Values from experiment

Experiment gives K (heat of atomisation) a cohesive energy of 90.2 kJ/mol.